Experimental results

- AgI (zincblende, for Ag-I): bond length (lab-measured) 2.8 Å
- FeCl2(H2O)4 (for Fe-O): bond length (lab-measured) 2.09 Å
- SrTiO3 (for Ti-O): bond length (lab-measured) 1.953 Å
- K2Mo8O16 (Mo(2)-O(2), regular clusters, for Mo-O): bond length (lab-measured) 2.032 Å
- Dy (close-packed hexagonal, for Dy-Dy, 298 K): bond length (lab-measured) 3.5 Å
- BN (h-BN, for B-N): bond length (lab-measured) 1.446 Å
- V8O15 (P-1, Magnéli phase, triclinic, V5-V7 sites, in chain, metallic phase, for V-V, 298 K): bond length (lab-measured) 2.84 Å
- La0.8Ca0.2Cr0.9Co0.1O3 (powder, orthorhombic perovskite, Cr-O2 bond, Cr site 10% Co, for Cr-O): bond length (lab-measured) 1.9906 Å
- MnO (for Mn-O): bond length (lab-measured) 2.222 Å
- BiPO4(H2O)0.5 (shortest of several distances, for Bi-O): bond length (lab-measured) 2.31 Å
- YNi2Ge2 (I4/mmm, CeAl2Ga2 type, for Ni-Ge): bond length (lab-measured) 2.347 Å
- Ag3CuS2 (jalpaite, linear Cu site, for Cu-S): bond length (lab-measured) 2.18 Å
- Yb2PdGe3 (P63/mmc, Lu2CoGa3 type, for Ge-Ge): bond length (lab-measured) 2.44 Å
- Cd(CN)2 (P-43m, for Cd-N): bond length (lab-measured) 2.196 Å
- NaMnSb (P4/nmm, Cu2Sb type, for Mn-Mn): bond length (lab-measured) 3.17 Å
- BaCrO3 (P63/mmc, 4H, average, face-sharing octahedra, for Cr-Cr): bond length (lab-measured) 2.61 Å
- DyCu2Si2 (I4/mmm, ThCr2Si2 type, for Si-Si): bond length (lab-measured) 2.525 Å
- CuS (covellite, Cu(2)-S(2) bond, for Cu-S, 298 K): bond length (lab-measured) 2.3 Å
- UBe13 (Fm-3c, NaZn13 type, U to Be(II), 24 bonds, for U-Be, 10 K): bond length (lab-measured) 3.01 Å
- Li0.11MgZn1.89 (P63/mmc, 14-layer Laves phase, average, for Mg-Mg): bond length (lab-measured) 3.2 Å
- Pb (for Pb-Pb): bond length (lab-measured) 3.5 Å
- Cs2PtI4(I2) (square-planar Pt(II) bonds, for Pt-I): bond length (lab-measured) 2.621 Å
- SnO2 (rutile type, four of the six M-X bonds, for Sn-O): bond length (lab-measured) 2.058 Å
- Y2O3 (Ia-3, cubic, mean of 6 Y-O in first shell, for Y-O): bond length (lab-measured) 2.28 Å